Reported measurements

Measurements on LuN (cubic, theoretical) yield a density of 11.59 g/cm³.

Measurements on LiAl(PO3)4 (orthorhombic, calculated from X-ray cell) yield a density of 2.541 g/cm³.

Measurements on ErBr3 (rhombohedral) yield a density of 4.93 g/cm³.

By experiment, one obtains for Cu (polycrystal, as-annealed) a density of 8.952 g/cm³.

Measurements on BaTiSi3O9 (benitoite) yield a density of 3.67 g/cm³.

Measurements on Lu (hcp) yield a density of 9.84 g/cm³.

By experiment, one obtains for Al2Si2O5(OH)4 (powder, kaolin, filler-grade mineral) a density of 2.6 g/cm³.

Measurements on Sm2S3 yield a density of 5.72 g/cm³.

Measurements on Pu (Fddd, γ, face-centered orthorhombic, high-temperature phase) yield a density of 17.14 g/cm³.

By experiment, one obtains for Fe3O4 (magnetite, specific gravity of mineral, rounded) a density of 5 g/cm³.

Measurements on Ru (near STP) yield a density of 12.1 g/cm³.

Measurements on P (Cmce, black phosphorus, approximate) yield a density of 2.7 g/cm³.

By experiment, one obtains for Na2H2P2O7(H2O)6 (given as specific gravity) a density of 1.848 g/cm³.

By experiment, one obtains for Al2Si2O5(OH)4 (nacrite) a density of 2.6 g/cm³.

Measurements on Mg2MnCl6(H2O)12 (P-3) yield a density of 1.802 g/cm³.

By experiment, one obtains for Ag3Sb (dyscrasite) a density of 9.74 g/cm³.

By experiment, one obtains for Bi2S3 a density of 6.82 g/cm³.

By experiment, one obtains for YAlO3 (didymium-doped, maker's value, given as specific gravity) a density of 5.35 g/cm³.

By experiment, one obtains for Li (bcc, 293 K) a density of 0.53 g/cm³.

By experiment, one obtains for BaS (cubic) a density of 4.25 g/cm³.

Measurements on H3NBH3 (orthorhombic (low-temperature), from measured cell, 200 K) yield a density of 0.7799 g/cm³.

By experiment, one obtains for Np (Im-3m, γ, bcc, 873 K) a density of 18.04 g/cm³.

Measurements on LiNbO3 (from specific gravity) yield a density of 4.64 g/cm³.

By experiment, one obtains for NaClO4H2O (hexagonal) a density of 2.02 g/cm³.